Researchers measured GaSe (298 K) and found that its band gap is 2.05 eV.

Researchers measured In0.14Ga0.86As (direct, 300 K) and found that its band gap is 1.15 eV.

When In0.66Ga0.34As (film, direct, intrinsic gap from fit with excitonic and band-filling terms, relaxed layer, spectral ellipsometry, 300 K) is measured, the band gap is 0.61 eV.

Researchers measured CdTe (p-type electrode) and found that its band gap is 1.4 eV.

Researchers measured AlAs (X valley, 300 K) and found that its band gap is 2.16 eV.

Researchers measured Cu5FeS4 (bornite, p-type) and found that its band gap is 0.82 eV.

When LiBr (Fm-3m, rock salt, mostly low-temperature values) is measured, the band gap is 7.6 eV.

When CuInSe2 (I-42d, chalcopyrite, direct) is measured, the band gap is 1.06 eV.

Researchers measured ZnGa2Te4 (I-4, defect chalcopyrite, structure assignment uncertain, 298 K) and found that its band gap is 1.35 eV.

When ZrTe5 (3e+16 carriers per cm³, approximate, self-flux grown, resistivity peak at 80 K, magneto-optical transmission) is measured, the band gap is 0.01 eV.

When CdSb (298 K) is measured, the band gap is 0.45 eV.

When CeO2 is measured, the band gap is 3.19 eV.